As measured, RhSb2 (P21/c, arsenopyrite type, for Sb-Sb, 298 K) is found to have a bond length of 2.84 Å. As measured, Bi (R-3m, rhombohedral, for Bi-Bi) is found to have a bond length of 3.1 Å. As measured, Er10(C2)2I18 (P21/c, shortest of several, for Er-I, 293 K) is found to have a bond length of 2.9038 Å. As measured, Hg3O2SO4 (P3121, for Hg-O) is found to have a bond length of 2.03 Å. As measured, Pu (Fm-3m, δ, for Pu-Pu, 593 K) is found to have a bond length of 3.279 Å. As measured, Ba8Pt4Tm3O17.5 (Pm-3m, shortest Tm-O, for Tm-O) is found to have a bond length of 2.162 Å. As measured, EuMo6S8 (R-3, Chevrel, shortest, to S(2), for Mo-S) is found to have a bond length of 2.391 Å. As measured, V3O5 (P2/c, low-temperature monoclinic, V(12)-O(11), for V-O, 298 K) is found to have a bond length of 2.027 Å.